Laboratory data

Ir2Nb3 (P42/mnm, D8b) | measured | unit cell a = 9.83 Å, c = 5.05 Å
UAl3 (layer grown in U-Al diffusion couple at 400 C under pressure) | measured | unit cell a = 4.26 Å
LiAg (Pm-3m, CsCl type (B2), at 49.88 at.% Li) | measured | unit cell a = 3.17 Å
LiZnSb (P63mc, GaGeLi type) | measured | unit cell a = 4.43 Å, c = 7.16 Å
Pd2Si (C22, hexagonal) | measured | unit cell a = 6.49 Å
NdCoO3 (perovskite, cubic or pseudocubic cell) | measured | unit cell a = 3.78 Å
KOH (monoclinic, phase below 248 C) | measured | unit cell a = 3.95 Å, b = 4 Å, c = 5.73 Å
LaNi4Al (P6/mmm) | measured | unit cell a = 5.06 Å, c = 4.07 Å
Ta2VC2 (R-3m, tetradymite type) | measured | unit cell a = 3.04 Å, c = 21.81 Å
La3Co2B2N3 (tetragonal) | measured | unit cell a = 3.72 Å, c = 20.4 Å
SiO2 (P63/mmc, high tridymite, high-temperature form) | measured | unit cell a = 5.03 Å, c = 8.22 Å
La0.8Sr0.2CoO3 (ceramic, rhombohedral perovskite (hexagonal axes), oxygen content nominal, 3-delta) | measured | unit cell a = 5.45 Å, c = 13.14 Å